Au | experimental | heat of fusion 12.68 kJ/mol
AgNO3 | experimental | heat of fusion 12.38 kJ/mol
BiCl3 | experimental | heat of fusion 23.9 kJ/mol
In | experimental | heat of fusion 3.28 kJ/mol
SnCl2 (orthorhombic) | experimental | heat of fusion 12.77 kJ/mol
CrCl2 | experimental | heat of fusion 32.22 kJ/mol
Sc (I) | experimental | heat of fusion 14.1 kJ/mol
Sb (grey) | experimental | heat of fusion 19.89 kJ/mol
CuF2 | experimental | heat of fusion 55.2 kJ/mol
TaF5 | experimental | heat of fusion 12.6 kJ/mol
TlNO3 | experimental | heat of fusion 8.8 kJ/mol
PbO | experimental | heat of fusion 26 kJ/mol
As4O6 (cubic) | experimental | heat of fusion 48.6 kJ/mol
LiF | experimental | heat of fusion 27.05 kJ/mol
SrCl2 | experimental | heat of fusion 17.15 kJ/mol
TlF | experimental | heat of fusion 13.9 kJ/mol
H2O (ice I) | experimental | heat of fusion 6.024 kJ/mol
K2SO4 | experimental | heat of fusion 34.39 kJ/mol
Mg | experimental | heat of fusion 8.94 kJ/mol
Li2SiO3 | experimental | heat of fusion 28 kJ/mol
U (γ) | experimental | heat of fusion 9.142 kJ/mol
Ni | experimental | heat of fusion 17.91 kJ/mol
Al | experimental | heat of fusion 10.42 kJ/mol
CdCl2 | experimental | heat of fusion 30.12 kJ/mol